Researchers measured Cd (500 K) and found that its linear thermal expansion coefficient is 38 10⁻⁶/K.
When LiB3O5 (smoothed by quadratic fit in temperature, along a, 973 K) is measured, the linear thermal expansion coefficient is 28 10⁻⁶/K.
When Al2O3 is measured, the linear thermal expansion coefficient is 8.5 10⁻⁶/K.
When Si3N4 (ceramic, hexagonal, 298 to 1273 K) is measured, the linear thermal expansion coefficient is 2.9 10⁻⁶/K.
When Ta0.901W0.099 (well-annealed alloy, provisional values, 800 K) is measured, the linear thermal expansion coefficient is 6.8 10⁻⁶/K.
When Nb (2400 K) is measured, the linear thermal expansion coefficient is 10 10⁻⁶/K.
Researchers measured SiO2 (amorphous, electrically fused quartz (Type I), 293 to 573 K) and found that its linear thermal expansion coefficient is 0.59 10⁻⁶/K.
Researchers measured BaZr0.1Ce0.7Y0.2O3 (perovskite, oxygen-deficient (O3-delta), in air, 873 to 1173 K) and found that its linear thermal expansion coefficient is 11 10⁻⁶/K.
When LiGaO2 (orthorhombic, along c) is measured, the linear thermal expansion coefficient is 7 10⁻⁶/K.
When Bi1.8Sm0.2Ru2O7 (powder, pyrochlore, 300 to 1100 K) is measured, the linear thermal expansion coefficient is 12 10⁻⁶/K.
Researchers measured (ZrO2)0.98(Y2O3)0.02 (P42/nmc, polycrystal, tetragonal, 298 to 873 K) and found that its linear thermal expansion coefficient is 10 10⁻⁶/K.
Researchers measured GaPO4 (α-quartz type, along a) and found that its linear thermal expansion coefficient is 18 10⁻⁶/K.
Researchers measured Os (polycrystal, 273 to 373 K) and found that its linear thermal expansion coefficient is 4.7 10⁻⁶/K.
Researchers measured BeO (ceramic, hot-pressed, 273 to 1273 K) and found that its linear thermal expansion coefficient is 8.5 10⁻⁶/K.
Researchers measured Pt0.798Ir0.202 (273 to 973 K) and found that its linear thermal expansion coefficient is 9.2 10⁻⁶/K.
When SiC (ceramic, density 2.9 g/cm3, not fully dense) is measured, the linear thermal expansion coefficient is 4.9 10⁻⁶/K.
Researchers measured UO2 (mean over a temperature range) and found that its linear thermal expansion coefficient is 10 10⁻⁶/K.
Researchers measured Ho2O3 (Ia-3, C-type rare earth, approximate, common value for several rare-earth oxides, 298 to 933 K) and found that its linear thermal expansion coefficient is 8.1 10⁻⁶/K.
When Zr (P63/mmc, α, hcp, along a, 294 K) is measured, the linear thermal expansion coefficient is 5.7 10⁻⁶/K.
When SiC (500 K) is measured, the linear thermal expansion coefficient is 4.2 10⁻⁶/K.
When U (along b, 300 K) is measured, the linear thermal expansion coefficient is 0.4 10⁻⁶/K.
When Mg (along c, 293 K) is measured, the linear thermal expansion coefficient is 26 10⁻⁶/K.
When Si3N4 is measured, the linear thermal expansion coefficient is 2.4 10⁻⁶/K.
Researchers measured Mg (mean over range, 273 to 373 K) and found that its linear thermal expansion coefficient is 26 10⁻⁶/K.